Li (at zero wave vector) was studied experimentally, and its bulk plasmon energy equals 7.08 eV.

Bi2Sr2CaCu2O8 (approximate centre of broad valence-electron plasmon, q = 0.1 1/A, in the basal plane) was studied experimentally, and its bulk plasmon energy equals 25 eV.

Al was studied experimentally, and its bulk plasmon energy equals 14.4 eV.

As measured, KI (Fm-3m, NaCl structure) is found to have a bulk plasmon energy of 11.2 eV.

C (P63/mmc, Bernal graphite, sigma plasmon, long wavelength) was studied experimentally, and its bulk plasmon energy equals 25 eV.

As measured, As2S3 (along a) is found to have a bulk plasmon energy of 19.8 eV.

Ag (plasma radiation peak under electron bombardment, not energy loss) was studied experimentally, and its bulk plasmon energy equals 3.78 eV.

As measured, AlN (film) is found to have a bulk plasmon energy of 21 eV.

RbI (dominant loss peak, often interpreted as volume plasmon) was studied experimentally, and its bulk plasmon energy equals 11.1 eV.

LaB6 (maximum of optical energy loss function, conduction-electron plasmon screened by interband transitions) was studied experimentally, and its bulk plasmon energy equals 1.98 eV.

As measured, Si (crystalline) is found to have a bulk plasmon energy of 16.9 eV.

As measured, B4C is found to have a bulk plasmon energy of 24 eV.

Al2O3 (average from 2p loss, variable) was studied experimentally, and its bulk plasmon energy equals 24.4 eV.

Sn (optical, agrees with energy-loss values) was studied experimentally, and its bulk plasmon energy equals 13.8 eV.

As measured, SnO2 is found to have a bulk plasmon energy of 18 eV.

Mg (film, from light emission of electron-bombarded thin film, not energy loss) was studied experimentally, and its bulk plasmon energy equals 10.4 eV.

RbI was studied experimentally, and its bulk plasmon energy equals 11.1 eV.

As measured, PbS is found to have a bulk plasmon energy of 14.9 eV.

K was studied experimentally, and its bulk plasmon energy equals 3.87 eV.

Mn (film, average from differentiated cross-section spectra) was studied experimentally, and its bulk plasmon energy equals 21.2 eV.

As measured, GaAs ((100) face, second-derivative spectra, 70 eV primary energy) is found to have a bulk plasmon energy of 16.3 eV.

As measured, Ge (amorphous) is found to have a bulk plasmon energy of 15.7 eV.

TeO2 was studied experimentally, and its bulk plasmon energy equals 23 eV.

LiCl (from optical data, agrees with electron energy loss) was studied experimentally, and its bulk plasmon energy equals 17.2 eV.

As measured, YBa2Cu3O6 (valence band plasmon, q = 0.1 1/A, in the basal plane, 298 K) is found to have a bulk plasmon energy of 25.5 eV.

AlSb (298 K) was studied experimentally, and its bulk plasmon energy equals 14.8 eV.

Si (298 K) was studied experimentally, and its bulk plasmon energy equals 17.2 eV.

PbS was studied experimentally, and its bulk plasmon energy equals 15.3 eV.

In (loss from In 3d5/2 line) was studied experimentally, and its bulk plasmon energy equals 11.5 eV.

As measured, Si ((111) face, clean 7x7 surface, 100 eV primary electrons) is found to have a bulk plasmon energy of 17.3 eV.

As measured, Li is found to have a bulk plasmon energy of 7.08 eV.

LiC6 (stage 1 graphite intercalation compound, all-valence-electron plasmon, momentum transfer near 0.1 1/A) was studied experimentally, and its bulk plasmon energy equals 25.6 eV.